| compound | ordered moment [μB], lab-measured |
|---|---|
| UOSe (for U, along c, 4.2 K) | 2.21 |
| Gd2Mo2O7 (Fd-3m, pyrochlore, saturation value, for Mo) | 1 |
| FeOF (P42/mnm, for Fe, 4.2 K) | 4.8 |
| VOCl (Pmmn, orthorhombic, for V, 4 K) | 1.48 |
| DyBa2Cu3O7 (for Dy, along c) | 6.8 |
| Mn (γ, antiferromagnetic state, for Mn) | 2.3 |
| TbMn2O5 (sinusoidal order, for Tb, 1.5 K) | 7.6 |
| URu2Si2 (below 17.5 K hidden-order transition; possibly not intrinsic, small antiferromagnetic volume fraction, for U) | 0.03 |
| NpSb (NaCl type, for Np) | 2.5 |
| CrAs (MnP type, double-helix order, for Cr) | 1.7 |
| Mn2Sb (P4/nmm, Cu2Sb type, site M(II), for Mn) | 3.87 |
| Y2Fe14B (8j1 site, for Fe) | 2.4 |
| PrBa2Cu3O7 (powder, saturation, for Pr) | 0.74 |
| CoO (form factor extrapolated to zero wavevector, for Co) | 3.35 |
| FeNb3S6 (for Fe, along [001]) | 3.7 |
| NiO (rhombohedral, for Ni) | 2 |